| compound | activation energy of diffusion [eV], measured |
|---|---|
| Cu (Fm-3m, fcc, for Cu) | 2.08 |
| CsI (for In, 667 to 833 K) | 1.5 |
| Si (positive-vacancy component, scales with p/ni, for In) | 4.28 |
| Si (for P, 1403 to 1678 K) | 3.3 |
| GdBaCo2O5 (double perovskite, tracer diffusion, oxygen content 5+delta, for O) | 0.6 |
| Si (interstitial diffusion, for Ti, 1223 to 1473 K) | 1.79 |
| Si (vacancy diffusion, for Ga) | 3.51 |
| Pd (fcc, low hydrogen concentration, for H) | 0.23 |
| Fe (polycrystal, bcc, for Au) | 2.7 |
| Fe (alpha, for C) | 0.87 |
| SiC (β, for Si, 2273 to 2573 K) | 9.5 |
| Ni (low concentration, for Mn) | 2.9097 |
| K (Im-3m, bcc, for K, 273 to 333 K) | 0.423 |
| Si (interstitial diffusion, for H, 1365 to 1473 K) | 0.48 |
| Si (neutral vacancy component, for As) | 3.44 |
| NiO (impurity diffusion, for Mg, 1073 to 1973 K) | 2.56 |
| C (Fd-3m, diamond, effective, trap-limited, deuterium from microwave plasma, 8e19 cm-3 boron, homoepitaxial, for H) | 1.41 |
| CdTe (for P, 873 to 1173 K) | 1.99 |
| Si (for Al) | 3.4 |
| Si (amorphous, formed by ion implantation, H below 0.06 at.%, for H) | 2.7 |
| ZrCr2H4.2 (hexagonal Laves, for H) | 0.29 |
| MgO (heated in air, for Mg, 1673 to 1873 K) | 3.42 |